{"formula": "SnSe2 (approximate value)", "source": "experimental", "band gap [eV]": 1.05}
{"formula": "GaSb (F-43m, zinc blende, direct, 300 K)", "source": "experimental", "band gap [eV]": 0.75}